Experimental results

KNbO3 (at 632.8 nm, mm2, r33, unclamped) by measurement -> Pockels coefficient 63.3 pm/V
Ba2NaNb5O15 (r33, unclamped) by measurement -> Pockels coefficient 48 pm/V
SiO2 (quartz, r_xxx, clamped) by measurement -> Pockels coefficient 0.23 pm/V
BaTiO3 (at 630 nm, 4mm, r13, clamped) by measurement -> Pockels coefficient 8 pm/V
KH2PO4 (tetragonal, r41) by measurement -> Pockels coefficient 8.6 pm/V
Bi12SiO20 (r41 = r52 = r63) by measurement -> Pockels coefficient 5 pm/V
Sr0.75Ba0.25Nb2O6 (tetragonal, r51) by measurement -> Pockels coefficient 42 pm/V
KH2AsO4 (r63, unclamped) by measurement -> Pockels coefficient 10.9 pm/V
ZnSe (at 633 nm, cubic, r41, unclamped (low frequency)) by measurement -> Pockels coefficient 2 pm/V
NH4H2PO4 (at 546 nm, tetragonal (-42m), r41, unclamped) by measurement -> Pockels coefficient 24.5 pm/V
Sr0.75Ba0.25Nb2O6 (tungsten bronze, r33) by measurement -> Pockels coefficient 1400 pm/V
LiNbO3 (r51, 298 K) by measurement -> Pockels coefficient 28 pm/V